Reported measurements

composition & method & Vickers hardness [kgf/mm²] \\
\hline
Ta (bcc, annealed) & experiment & 100 \\
Ag (polycrystal, annealed, 298 K) & experiment & 26 \\
FeTiO3 (R-3, ilmenite, natural mineral, mean of range) & experiment & 629 \\
Pt0.908Ru0.092 (annealed at 800 C, 5 wt% Ru) & experiment & 160 \\